Measured properties

composition, source, linear thermal expansion coefficient [10⁻⁶/K]
"Hf (P63/mmc, hcp, 298 K)", measured, 5.6